Reported measurements

Task: give the experimental result for Al2O3 (film, Al 2p3/2, thin film on Cu(111), for Al).
Answer: core-level binding energy 74.11 eV

Q: What core-level binding energy has been measured for HfO2 (film, monoclinic, 1s, lattice O-Hf peak, oxygen-deficient film (Hf:O 1:1.8), C 1s at 284.6 eV, for O)?
A: 530.23 eV.

Q: What core-level binding energy has been measured for Zr(HPO4)2(H2O) (α, O 1s, anhydrous oxygen component, for O)?
A: 530.4 eV.

Q: What core-level binding energy has been measured for Zr (3p3/2, for Zr)?
A: 329.9 eV.

Q: What core-level binding energy has been measured for MnMoO4 (powder, 2p1/2, after use as methane oxidation catalyst, for Mn)?
A: 652.85 eV.

Q: What core-level binding energy has been measured for Eu (4d, for Eu)?
A: 128.19 eV.

Task: give the experimental result for V2O5 (2p3/2, for V).
Answer: core-level binding energy 517.6 eV

Q: What core-level binding energy has been measured for CsPbIBr2 (film, α, 3d3/2, undoped, for Br)?
A: 69.61 eV.

Task: give the experimental result for KI (4d5/2, for I).
Answer: core-level binding energy 50.3 eV

Q: What core-level binding energy has been measured for Li2B4O7 (2s, corrected for photovoltaic charging, for O)?
A: 26 eV.

Task: give the experimental result for Ga (3p3/2, relative to Fermi level, for Ga).
Answer: core-level binding energy 104.2 eV

Q: What core-level binding energy has been measured for La (3p1/2, for La)?
A: 1209 eV.

Q: What core-level binding energy has been measured for NH4CuS4 (2p3/2 main peak, for Cu)?
A: 931.5 eV.

Task: give the experimental result for Nd (O1, for Nd).
Answer: core-level binding energy 38 eV

Task: give the experimental result for WSe2 (monolayer, 3d3/2, on sapphire, for Se).
Answer: core-level binding energy 55.9 eV

Task: give the experimental result for In2O3 (3d3/2, surface oxide on InGaAs, C 1s at 284.6 eV, for In).
Answer: core-level binding energy 452.4 eV

Task: give the experimental result for PrFe0.6Ru0.1Ni0.3O3 (powder, perovskite, Ni 2p3/2, Ni(III) component, oxygen-deficient, as-prepared catalyst, for Ni).
Answer: core-level binding energy 856.1 eV

Task: give the experimental result for Tl2O (4f7/2, for Tl).
Answer: core-level binding energy 118.6 eV

Task: give the experimental result for Cu (2p1/2, for Cu).
Answer: core-level binding energy 952.1 eV

Task: give the experimental result for Na2SnO3 (3d5/2, for Sn).
Answer: core-level binding energy 486.5 eV

Q: What core-level binding energy has been measured for ZnO (film, 1s, for O)?
A: 529.75 eV.

Q: What core-level binding energy has been measured for Rb (3d5/2, for Rb)?
A: 111.5 eV.

Q: What core-level binding energy has been measured for In (3p3/2, for In)?
A: 665 eV.

Q: What core-level binding energy has been measured for CaCO3 (powder, calcite, 2p1/2, iron-stained marble, C 1s at 285.0 eV, for Ca)?
A: 351.4 eV.